Reported measurements

[measured] MgSiO3 (perovskite, 298.15 K): formation enthalpy = -1445.1 kJ/mol
[measured] YCl3: formation enthalpy = -1001 kJ/mol
[measured] NiO (298 K): formation enthalpy = -242.3 kJ/mol
[measured] CrO2 (298 K): formation enthalpy = -590 kJ/mol
[measured] VB2 (298.15 K): formation enthalpy = -203.8 kJ/mol
[measured] Mg2Si2O6 (P21/c, clinoenstatite, 298 K): formation enthalpy = -3088 kJ/mol
[measured] CuTlS (298 K): formation enthalpy = -88.3 kJ/mol
[measured] GaSe (298 K): formation enthalpy = -158.99 kJ/mol
[measured] NaVO3 (monoclinic, 298 K): formation enthalpy = -1191.6 kJ/mol
[measured] CoO (amorphous, 298 K): formation enthalpy = -211.43 kJ/mol
[measured] K2SO4 (298 K): formation enthalpy = -1431 kJ/mol
[measured] Cs2SO4 (Pnma, II, 298.15 K): formation enthalpy = -1442.6 kJ/mol
[measured] K3PO4 (298.15 K): formation enthalpy = -1950.2 kJ/mol
[measured] Ca3Si2O7 (298 K): formation enthalpy = -3928 kJ/mol
[measured] BaMg2 (β): formation enthalpy = -6.3 kJ/mol
[measured] XeF6 (solid, 298 K): formation enthalpy = -361.1 kJ/mol